Measured properties

formula, source, bulk modulus [GPa]
YBa2Cu3O6.0 (powder), experimental, 125
C60 (pristine fullerite), experimental, 11
"AgBr (from elastic constants, 623 K)", experimental, 29
"NaBSi3O8 (reedmergnerite, pressure derivative fixed at 4, 298 K)", experimental, 69
"EuS (Fm-3m, cubic)", experimental, 61
"Fe (Im-3m, α, 300 K)", experimental, 166
CsCl (isothermal), experimental, 18
Mn3Pt, experimental, 111
"PbTiO3 (tetragonal perovskite, Birch-Murnaghan fit, K0' assumed 4.0)", experimental, 82
NH4H2PO4 (I-42d), experimental, 28
"(Mg1.54Li0.23Sc0.23)Si2O6 (Pna21, protopyroxene P21cn, high-pressure phase)", experimental, 111
"SrCeO3 (powder, orthorhombic perovskite, second-order Birch-Murnaghan fit)", experimental, 110
"RbCl (Fm-3m, rocksalt, 293 K)", experimental, 16
"C (Fd-3m, polycrystal, diamond, CVD diamond)", experimental, 443
"Pb0.9499Tl0.0501 (from single-crystal elastic constants, 300 K)", experimental, 44
In0.53Ga0.47As (lattice-matched to InP), experimental, 69
TaC, experimental, 330
"Al2SiO5 (P-1, kyanite, with K' = 4)", experimental, 190
"Co2SiO4 (Fd-3m, γ (spinel), isothermal)", experimental, 210
"Cu (polycrystal, 298 K)", experimental, 134
"Na (isothermal, average of several measurements, 195 K)", experimental, 6.7
"MgO (adiabatic, 77.35 K)", experimental, 165
"Mg2SiO4 (β-spinel, 300 K)", experimental, 174
"Ir (Fm-3m, fcc, helium pressure medium, to 140 GPa, 300 K)", experimental, 339